Measured properties

By experiment, one obtains for Na3Pb2(SO4)3Cl (hexagonal) a unit cell of a = 9.815 Å, c = 7.105 Å.
Measurements on VO2 (M1 monoclinic) yield a unit cell of a = 5.75 Å, b = 4.54 Å, c = 5.38 Å.
Measurements on Na0.50Nd4.50(SiO4)3O (P63/m, apatite) yield a unit cell of a = 9.54 Å, c = 7.033 Å.
By experiment, one obtains for YRu4P12 (Im-3, filled skutterudite) a unit cell of a = 8.03 Å.
By experiment, one obtains for K3HNbOF7 a unit cell of a = 8.82 Å, b = 14.02 Å, c = 6.82 Å.
By experiment, one obtains for Cs0.7Ti1.825O4 (powder, lepidocrocite type) a unit cell of a = 3.8 Å, b = 17.4 Å, c = 2.9 Å.
By experiment, one obtains for Fe (Fm-3m, γ (fcc)) a unit cell of a = 3.6 Å.
By experiment, one obtains for MgCl2 (R-3m, chloromagnesite) a unit cell of c = 17.63 Å.
By experiment, one obtains for Tl2Pd3SnS6 (hexagonal) a unit cell of a = 12.33 Å, c = 18.18 Å.
By experiment, one obtains for BC4N (cubic) a unit cell of a = 3.576 Å.
By experiment, one obtains for TiAs (P63/mmc, powder, TiAs type) a unit cell of a = 3.65 Å.
Measurements on Pb9Sb8S21 (semseyite, monoclinic) yield a unit cell of a = 13.603 Å.